compound & method & electronic permittivity \\
\hline
NaI (Fm-3m, rock salt) & experiment & 3.1 \\
NaI (square of refractive index) & experiment & 2.9 \\
CuGaTe2 (from refractive index squared, 298 K) & experiment & 8 \\
GaN & experiment & 5.47 \\